Measurements on Yb2O3 (for Yb) yield an effective paramagnetic moment of 4.4 μB. By experiment, one obtains for AlFeF5(H2O)7 (Fe2+, fit 3.0-80 K, for Fe) an effective paramagnetic moment of 5 μB. Measurements on Al70Ta10Fe20 (icosahedral quasicrystal, rapidly quenched, from low-temperature Curie-like behaviour, for Fe) yield an effective paramagnetic moment of 0.48 μB. Measurements on VOCl (for V, 293 K) yield an effective paramagnetic moment of 2.2 μB.